Q: What Néel temperature has been measured for MnFe (approximate)?
A: 490 K.

Q: What Néel temperature has been measured for BiFeO3 (perovskite)?
A: 645 K.

Q: What Néel temperature has been measured for Er2Ti2O7 (Fd-3m, pyrochlore)?
A: 1.173 K.

Task: give the experimental result for CaMnO3 (G-type order).
Answer: Néel temperature 120 K

Task: give the experimental result for NdSb (Fm-3m, NaCl type).
Answer: Néel temperature 16 K

Task: give the experimental result for Mn(NH3)6Cl2.
Answer: Néel temperature 0.6 K

Task: give the experimental result for SmNiSn (Pnma, TiNiSi type).
Answer: Néel temperature 9 K

Q: What Néel temperature has been measured for SmMnO3 (perovskite, ordering of Mn moments)?
A: 60 K.